{"formula": "Hg (R-3m, rhombohedral, X-ray density)", "source": "measured", "density [g/cm³]": 14}
{"formula": "YAlO3 (orthorhombic, Ce-doped scintillator)", "source": "measured", "density [g/cm³]": 5.3}